Reported measurements

composition & method & temperature slope of the gap [meV/K] \\
\hline
GaAs (zincblende) & experiment & -0.43 \\
InSb (approximate, optical absorption edge) & experiment & -0.28 \\
Cd4Sb3 (β, monoclinic) & experiment & -0.36 \\
GaAs (direct gap) & experiment & -0.4 \\
Sb2S3 (absorption edge at ln alpha = 5, above about 291 K, optical absorption edge) & experiment & -0.6 \\
PbSe & experiment & 0.5 \\
GaN (P63mc, wurtzite) & experiment & -0.39 \\
Ge (amorphous, film, shift of absorption edge at absorption coefficient 1000 cm-1, evaporated film, optical absorption, 80 to 300 K) & experiment & -0.38 \\
CdS (P63mc, wurtzite, direct gap) & experiment & -0.41 \\
PbSe (approximate, derived from conductivity, thermopower and thermal conductivity of p- and n-type samples, electrical and thermal transport, 400 to 500 K) & experiment & 0.4 \\
InP (F-43m, zincblende, direct gap, 300 K) & experiment & -0.29 \\
Ag3SbS3 (film) & experiment & -0.8 \\
Te3Cl2 (optical absorption) & experiment & -0.93 \\
CdSe (bulk, near and above room temperature) & experiment & -0.28 \\
SiC (amorphous, film, absorption edge shift, annealed sputtered film, crude fit to phonon population, optical absorption, 298 K) & experiment & -0.17 \\
PbS (direct gap) & experiment & 0.52 \\
NiS2 (Pa-3, pyrite, optical gap) & experiment & -0.4 \\
MgO (approximate) & experiment & -1 \\
Si (electrical measurements) & experiment & -0.36 \\
GaSb (zincblende) & experiment & -0.4 \\
ZnTe (direct gap) & experiment & -0.5 \\
NaNO2 (optical gap, same in ferroelectric and paraelectric regions) & experiment & -0.73 \\
Ge (indirect gap) & experiment & -0.37 \\
GaP (indirect) & experiment & -0.37 \\